{"formula": "NaAlSi2O6 (at 589 nm, jadeite, relatively pure natural mineral, approximate, middle principal value)", "source": "experimental", "refractive index": 1.7}
{"formula": "Ca2B6O11(H2O)7 (P-1, at 589 nm, meyerhofferite, greatest principal value)", "source": "experimental", "refractive index": 1.6}
{"formula": "Na3AlF6 (P21/c, at 589 nm, cryolite, monoclinic)", "source": "experimental", "refractive index": 1.3}
{"formula": "CaWO4 (at 589 nm, tetragonal, along c, 298 K)", "source": "experimental", "refractive index": 1.9}
{"formula": "(NH4)2SO4 (at 550 nm)", "source": "experimental", "refractive index": 1.5}
{"formula": "NaAlSi2O6(H2O) (at 589 nm, analcite)", "source": "experimental", "refractive index": 1.5}
{"formula": "Ge28Sb12Se60 (amorphous, at 10000 nm)", "source": "experimental", "refractive index": 2.6}
{"formula": "LiNbO3 (at 550 nm, wavelength approximate, along c)", "source": "experimental", "refractive index": 2.2}